Reported measurements

- GaP (donor A, interstitial Li on Ga-type site, approximate value, for Li): defect level below the conduction band (lab-measured) 56 meV